Experiments find that Sn (commercial purity) has a Young's modulus of 47 GPa.
Experiments find that Sn (I41/amd, β, along c) has a Young's modulus of 68.9 GPa.
Experiment gives Al2O3 (fiber) a Young's modulus of 380 GPa.
Experiment gives Cu6Sn5 (η) a Young's modulus of 117 GPa.
Experiments find that InSb (F-43m, zincblende, isotropic polycrystal average) has a Young's modulus of 61.9 GPa.
Experiments find that Cu (average value, isotropic, 298 K) has a Young's modulus of 120 GPa.
Experiments find that Al2O3 (FP alumina fiber, along fiber axis) has a Young's modulus of 380 GPa.
Experiments find that Fe (bcc, along [111], 298 K) has a Young's modulus of 273.03 GPa.
Experiments find that ZnO(Al2O3)3 (ceramic) has a Young's modulus of 287.4 GPa.
Experiments find that NH4H2PO4 (I-42d) has a Young's modulus of 29 GPa.
Experiments find that Si (film, LPCVD polysilicon, undoped, deposited at 620 °C, annealed at 1100 °C) has a Young's modulus of 162 GPa.
Experiments find that Cu (along [111]) has a Young's modulus of 190.3 GPa.